formula	activation energy of diffusion (measured) [eV]
InSb (for Zn, 641 to 723 K)	1.6
KBr (high-temperature region, for Ar)	0.36
Cd (for Cd, in the basal plane)	0.83
Te (for Te, in the basal plane)	2.03
LiCoO2 (hexagonal layered, tracer diffusion, single joint fit to LixCoO2 and LixNi1/3Mn1/3Co1/3O2, x = 0.65-1, for Li)	0.8
Si (for B)	3.19
CdTe (Te-saturated crystals, for Te, 783 to 1203 K)	1.38
Ge (for As)	2.5
ZnTe (for Al, 973 to 1273 K)	2
Ge (interstitial component, for Cu, 623 to 1023 K)	0.33
Co (for Co, 1043 to 1321 K)	2.73
ZnO (substitutional (aligned) Ag, ion implanted, for Ag, along c, 1123 to 1323 K)	0.91
CoO (in air, for Fe)	1.42
InAs (slow component, for Cd, 923 to 1173 K)	1.15
Si (self-interstitial contribution to self-diffusion only, derived from metal diffusion, for Si)	4.84
Si (listed as H2, for H, 1273 to 1473 K)	0.47